Reported measurements

composition, source, elastic constant C33 [GPa]
"In (bct, 429.7 K)", measured, 41.1